## Si3N4 (P31c, α, mean coefficient)
Lab-measured results
linear thermal expansion coefficient: 3 10⁻⁶/K

## Na3.5Zr2Si2.5P0.5O12 (NaSICON, along c, 298 to 1273 K)
Lab-measured results
linear thermal expansion coefficient: 23.69 10⁻⁶/K

## Mg(PO3)2 (amorphous)
Lab-measured results
linear thermal expansion coefficient: 8.3 10⁻⁶/K

## Pt0.826Rh0.174 (composition converted from wt%, 293 to 1473 K)
Lab-measured results
linear thermal expansion coefficient: 11.2 10⁻⁶/K

## Te (along a, 293 K)
Lab-measured results
linear thermal expansion coefficient: 28.1 10⁻⁶/K

## TiO2 (P42/mnm, ceramic, rutile)
Lab-measured results
linear thermal expansion coefficient: 8.3 10⁻⁶/K

## Be2C (ceramic, 2-12 wt% impurities or additions, over 90% dense, 298 to 872 K)
Lab-measured results
linear thermal expansion coefficient: 10.1 10⁻⁶/K

## Pb
Lab-measured results
linear thermal expansion coefficient: 27 10⁻⁶/K

## Sn (β, in the basal plane, 100 K)
Lab-measured results
linear thermal expansion coefficient: 11.8 10⁻⁶/K

## WC (hexagonal)
Lab-measured results
linear thermal expansion coefficient: 6.9 10⁻⁶/K

## Os (P63/mmc, hcp)
Lab-measured results
linear thermal expansion coefficient: 5.1 10⁻⁶/K

## NbC0.47 (hexagonal, 298 to 1273 K)
Lab-measured results
linear thermal expansion coefficient: 7.81 10⁻⁶/K

## CoO (273 to 673 K)
Lab-measured results
linear thermal expansion coefficient: 14 10⁻⁶/K

## CsI (223 K)
Lab-measured results
linear thermal expansion coefficient: 46.3 10⁻⁶/K

## ScPO4 (I41/amd, zircon, average over axes, 293 to 1473 K)
Lab-measured results
linear thermal expansion coefficient: 5.5 10⁻⁶/K

## K (293 K)
Lab-measured results
linear thermal expansion coefficient: 82.8 10⁻⁶/K